Laboratory data

Experiment gives Dy(OH)3 (hexagonal) a unit cell of a = 6.28 Å, c = 3.56 Å.
Experiments find that Y0.5La0.5Ba2Cu3O7 has a unit cell of a = 3.86 Å, b = 3.88 Å, c = 11.69 Å.
Experiments find that HfSe2 has a unit cell of a = 3.75 Å, c = 6.16 Å.
Experiment gives CaSn(BO3)2 (R-3, nordenskioldine) a unit cell of a = 4.85 Å.
Experiment gives GeSe0.65Te0.35 (hexagonal, 573 K) a unit cell of a = 3.852 Å, c = 15.84 Å.
Experiment gives BiCuSeO (P4/nmm, tetragonal layered) a unit cell of a = 3.926 Å, c = 8.925 Å.
Experiment gives ZnTe (film, heavily N-doped p-type film, surface-normal lattice parameter) a unit cell of a = 6.075 Å.
Experiment gives SnF2 (α, monoclinic) a unit cell of a = 13.352 Å, b = 4.91 Å, c = 13.789 Å.